Reported measurements

According to lab measurements, CrAs (MnP type, for Cr-As) has a bond length of 2.51 Å.
In the laboratory, Pr2O3 (Ia-3, Tl2O3 type, for Pr-O) shows a bond length of 2.38 Å.
In the laboratory, UGa (Cmcm, UGa type, orthorhombic, for U-U) shows a bond length of 2.82 Å.
In the laboratory, (NH4)2Cd(H2O)6(SO4)2 (to water oxygen, 4 longer bonds, for Cd-O) shows a bond length of 2.3 Å.
In the laboratory, Na2SiO3 (average, bridging O (Si-O-Si), for Si-O) shows a bond length of 1.68 Å.
According to lab measurements, Fe2SiO4 (fayalite (olivine), mean of six, M1 site, for Fe-O) has a bond length of 2.161 Å.
According to lab measurements, CuAlO2 (R-3m, delafossite, for Cu-O) has a bond length of 1.86 Å.
In the laboratory, CuFeO2 (HNaF2 (CuFeO2) type, metal-metal distance to 6 equatorial Cu, not the shorter Cu-O bond, for Cu-Cu) shows a bond length of 3.04 Å.
In the laboratory, Nd0.8Sr0.2Mn0.7Co0.3O3 (Pnma, powder, orthorhombic perovskite, mixed Mn/Co site to O2, mean, sol-gel sample, for Mn-O) shows a bond length of 1.963 Å.
According to lab measurements, Y2SiO5 (C2/c, monoclinic, mean, 6-coordinate Y(II) site, for Y-O) has a bond length of 2.252 Å.
In the laboratory, NiSeO4(H2O)6 (P41212, NiSO4.6H2O type, Ni-O(2), for Ni-O) shows a bond length of 2.05 Å.
In the laboratory, K3Cr(NO)(CN)5 (within nitrosyl ligand, for N-O) shows a bond length of 1.21 Å.
According to lab measurements, RbNiCl3 (hexagonal, BaNiO3 related, mean of 12 distances, for Rb-Cl) has a bond length of 3.56 Å.
According to lab measurements, Th2CrN3 (Immm, U2CrN3 type, for Cr-N) has a bond length of 1.933 Å.
In the laboratory, Ca9Si6O18(OH)6(H2O)8 (jennite, average over silicate tetrahedra, for Si-O) shows a bond length of 1.637 Å.
According to lab measurements, GaSb (sphalerite, for Ga-Sb) has a bond length of 2.63 Å.
In the laboratory, Ca2AlF7 (mean, 7-coordinate Ca1 site, for Ca-F) shows a bond length of 2.316 Å.
According to lab measurements, Zn3(PO4)2 (α, grand mean over phosphate tetrahedra, for P-O) has a bond length of 1.53 Å.
In the laboratory, K2Pt(CN)4Br0.30(H2O)3 (for Pt-Pt) shows a bond length of 2.88 Å.
According to lab measurements, CuF2 (rutile type, the other two bonds of the octahedron, for Cu-F) has a bond length of 2.27 Å.
In the laboratory, CsCuCl3 (distorted CsNiCl3 type, shortest bonds of distorted octahedron, for Cu-Cl) shows a bond length of 2.28 Å.
According to lab measurements, Na2Pt(CN)4(H2O)3 (shortest of four independent intrachain Pt-Pt spacings, for Pt-Pt) has a bond length of 3.65 Å.
In the laboratory, LiZn2Mo3O8 (Mo1-O4 bond, for Mo-O) shows a bond length of 2.079 Å.
According to lab measurements, NaO2 (Pa-3, pyrite type, for O-O) has a bond length of 1.33 Å.